Experimental results

formula & method & bond length [Å] \\
\hline
MgAl3BSiO9 (Pnma, grandidierite, mean over Al2 site AlO6 octahedron, for Al-O, 298 K) & experiment & 1.9 \\
PtO2 (longer of two Pt-O distances, 4 neighbours, for Pt-O) & experiment & 2.1 \\